Measured properties

Measurements on La2(SO4)3(H2O)8 (Aem2, orthorhombic) yield a density of 2.84 g/cm³.
Measurements on Al2O3 (corundum, specific gravity of mineral) yield a density of 4 g/cm³.